Experimental results

Ho(OH)2Cl (1s monoclinic) by measurement -> unit cell c = 6.603 Å
TiO0.69 (NaCl-related) by measurement -> unit cell a = 4.221 Å
Os (299 K) by measurement -> unit cell a = 2.734 Å, c = 4.32 Å
LiPbBiTeO6 (cubic) by measurement -> unit cell a = 8.06 Å
PdO (tetragonal) by measurement -> unit cell c = 5.337 Å
B (beta-tetragonal) by measurement -> unit cell c = 14.17 Å
Fe5Zn21 (F-43m, powder, gamma-1) by measurement -> unit cell a = 17.977 Å
ZnS2 (Pa-3, pyrite, synthesized under high pressure) by measurement -> unit cell a = 5.954 Å
Cs2GeCl6 (cubic) by measurement -> unit cell a = 10.2 Å
MgP4O11 by measurement -> unit cell c = 7.451 Å
Ca2Pb3(AsO4)3Cl (hedyphane) by measurement -> unit cell a = 10.14 Å, c = 7.185 Å
NiSi2 (bulk) by measurement -> unit cell a = 5.407 Å
SnS (powder, β, TlI type, 905 K) by measurement -> unit cell a = 4.148 Å, b = 11.48 Å, c = 4.177 Å
Cr3In8S15 (spinel, CrS-In2S3 solid solution) by measurement -> unit cell a = 10.61 Å
MoO3 (orthorhombic layer structure, Pbnm, 298 K) by measurement -> unit cell a = 3.963 Å, b = 13.855 Å, c = 3.696 Å
TaN0.96 (Fm-3m, polycrystal, B1, average of shock-synthesized samples, composition inferred from lattice parameter) by measurement -> unit cell a = 4.33 Å